When (UO2)Nb3O8 is measured, the unit cell is a = 7.38 Å, b = 12.78 Å, c = 15.96 Å.
When CaTiO3 (perovskite (E2_1), indexed as cubic perovskite type) is measured, the unit cell is a = 3.81 Å.
Researchers measured CaNb2O6 (powder) and found that its unit cell is a = 14.97 Å, b = 5.747 Å, c = 5.22 Å.
Researchers measured KCr(SO4)2(H2O)12 (alum (H4_13)) and found that its unit cell is a = 12.13 Å.